Experimental results

compound & method & superconducting temperature [K] \\
\hline
PRhZr (C37 (Co2Si type)) & experiment & 1.6 \\
NbSnTaV & experiment & 6.2 \\
Tl2Ba2CaCu2O8 (Tl-2212, highest reported) & experiment & 110 \\
La0.82Al0.18 (amorphous, splat-cooled glass) & experiment & 4.2 \\
ThC1.45 & experiment & 8.2 \\
Cu0.32WO3 (hexagonal tungsten bronze, onset) & experiment & 1.1 \\
LaPb3 (Pm-3m, AuCu3 type) & experiment & 4.1 \\
SmFeAsO0.85F0.15 (P4/nmm, polycrystal, ZrCuSiAs type, magnetic onset, nominal composition, annealed at 1160 C) & experiment & 42 \\
LaNiPO (undoped) & experiment & 3 \\
MoC (highest reported) & experiment & 14 \\
YBa2Cu3O6.63 (approximate, underdoped) & experiment & 62 \\
Nb3Al0.5Ga0.5 (Pm-3n, A15) & experiment & 19 \\
Pb3Na & experiment & 5.6 \\
Nb3Au & experiment & 11 \\
TlBa2Ca2Cu3O9 (tetragonal, approximate value) & experiment & 120 \\
Bi2Sr2Ca2Cu3O10 (oxygen excess delta, optimum Tc) & experiment & 110 \\